Reported measurements

Researchers measured LaFeO3 and found that its Néel temperature is 740 K.
When CeCu2Ge2 (zero-field value from fit to measured field dependence) is measured, the Néel temperature is 4.2 K.
When GdRu2Al10 (Cmcm, YbFe2Al10 type) is measured, the Néel temperature is 17 K.
When CeGa2 (AlB2 type, highest of four magnetic transitions; ferromagnetic below 8.4 K) is measured, the Néel temperature is 11 K.
Researchers measured Cs2FeCl5(H2O)4 and found that its Néel temperature is 0.18 K.
Researchers measured GdFeO3 (orthoferrite) and found that its Néel temperature is 661 K.
Researchers measured FeCl2 and found that its Néel temperature is 24 K.
Researchers measured MnAs0.9P0.1 (MnP type, approximate) and found that its Néel temperature is 230 K.
Researchers measured LiFePO4 (powder) and found that its Néel temperature is 52 K.
When RbFeBr3 (three-dimensional ordering of chain compound) is measured, the Néel temperature is 5.5 K.
When CuSO4(H2O)5 is measured, the Néel temperature is 0.029 K.
Researchers measured Mg0.2Co0.2Ni0.2Cu0.2Zn0.2O (Fm-3m, rock-salt, made by solution combustion synthesis) and found that its Néel temperature is 106 K.
When RbEuFe4As4 (P4/mmm, 1144 type, helical ordering of Eu2+ sublattice) is measured, the Néel temperature is 15 K.
Researchers measured Sr2IrO4 (field-altered crystal, grown in weak magnetic field; suppressed from normal value) and found that its Néel temperature is 150 K.
When MnIn0.6Cr1.4S4 (Fd-3m, spinel) is measured, the Néel temperature is 17 K.
When CaMnO3 (orthorhombic) is measured, the Néel temperature is 130 K.